Values from experiment

Pu (β, along b, 366 to 463 K) by measurement -> linear thermal expansion coefficient 14 10⁻⁶/K
Y3Al5O12 (cubic) by measurement -> linear thermal expansion coefficient 7.7 10⁻⁶/K
Mg (in the basal plane, 293 K) by measurement -> linear thermal expansion coefficient 25.3 10⁻⁶/K
SiO2 (amorphous, Type II, flame-fused quartz, 273 to 573 K) by measurement -> linear thermal expansion coefficient 0.55 10⁻⁶/K
AgI (P63mc, wurtzite, in the basal plane) by measurement -> linear thermal expansion coefficient 0.65 10⁻⁶/K
Bi (298 K) by measurement -> linear thermal expansion coefficient 13.41 10⁻⁶/K
Cu (commercially pure wrought copper, C10100-C10300, 293 to 373 K) by measurement -> linear thermal expansion coefficient 16.9 10⁻⁶/K
Cu (1000 K) by measurement -> linear thermal expansion coefficient 22.26 10⁻⁶/K